Fe0.95C0.05 (martensite, Fe without near C neighbours, for Fe) | experimental | hyperfine field 331 kOe
K2FeO4 (K2SO4 type, for Fe, 2 K) | experimental | hyperfine field 130 kOe